{"formula": "Ar (solid)", "source": "lab-measured", "melting point [K]": 83.95}
{"formula": "VCl4", "source": "lab-measured", "melting point [K]": 247.5}
{"formula": "SbY (Fm-3m, NaCl type)", "source": "lab-measured", "melting point [K]": 2580}
{"formula": "SrCsP3O9 (incongruent)", "source": "lab-measured", "melting point [K]": 1078}
{"formula": "HCl (solid-I)", "source": "lab-measured", "melting point [K]": 158.94}
{"formula": "LiF", "source": "lab-measured", "melting point [K]": 1140}
{"formula": "ErCl3 (AlCl3 type)", "source": "lab-measured", "melting point [K]": 1049}
{"formula": "Zr (β (bcc))", "source": "lab-measured", "melting point [K]": 2125}